In the laboratory, Rh0.740Pt0.260 (HV 5) shows a Vickers hardness of 164 kgf/mm².

In the laboratory, Pm (dhcp, 10 kg load) shows a Vickers hardness of 63 kgf/mm².

According to lab measurements, MgAl2O4 (ceramic, spinel, 2.5 kgf load, dense) has a Vickers hardness of 1200 kgf/mm².

According to lab measurements, TiZrHfNb (polycrystal, bcc) has a Vickers hardness of 272 kgf/mm².

According to lab measurements, Cr (film, hard bright electroplate) has a Vickers hardness of 1000 kgf/mm².

According to lab measurements, MoC (microhardness, load-dependent, approximate guide value) has a Vickers hardness of 1500 kgf/mm².

In the laboratory, KNO3 (literature value) shows a Vickers hardness of 13 kgf/mm².

According to lab measurements, Zr0.8Tm0.2O1.9 (Fm-3m, polycrystal, cubic fluorite, arc-melted, 50 g load, nominal composition) has a Vickers hardness of 1500 kgf/mm².

In the laboratory, Si shows a Vickers hardness of 1100 kgf/mm².

According to lab measurements, FeTiO3 (R-3, ilmenite, approximate, inclusion in steel) has a Vickers hardness of 630 kgf/mm².

According to lab measurements, Co73Si15B12 (amorphous, metallic glass) has a Vickers hardness of 910 kgf/mm².

In the laboratory, Si3N4 (hexagonal) shows a Vickers hardness of 1410 kgf/mm².

In the laboratory, Al6Si2O13 (ceramic, mullite) shows a Vickers hardness of 1100 kgf/mm².

According to lab measurements, Pt0.908Ru0.092 (polycrystal, annealed at 800 C, Pt-5 wt% Ru) has a Vickers hardness of 160 kgf/mm².

According to lab measurements, NbC (face-centred cubic) has a Vickers hardness of 2400 kgf/mm².

In the laboratory, Cr23C6 (load 0.05 kgf) shows a Vickers hardness of 1650 kgf/mm².

According to lab measurements, WC (microhardness) has a Vickers hardness of 2400 kgf/mm².

In the laboratory, Pt0.912Pd0.088 (annealed) shows a Vickers hardness of 70 kgf/mm².

In the laboratory, Mo0.898Re0.102 (77 K) shows a Vickers hardness of 336 kgf/mm².

According to lab measurements, Mo2C (β, HV 0.05 microhardness) has a Vickers hardness of 1500 kgf/mm².

In the laboratory, V4C3 (cubic, 298 K) shows a Vickers hardness of 2500 kgf/mm².

According to lab measurements, MgAl2O4 (673 K) has a Vickers hardness of 1250 kgf/mm².

According to lab measurements, B4C (rhombohedral, microhardness) has a Vickers hardness of 3700 kgf/mm².

In the laboratory, OsB2 shows a Vickers hardness of 2500 kgf/mm².

In the laboratory, NaCl (literature value) shows a Vickers hardness of 24 kgf/mm².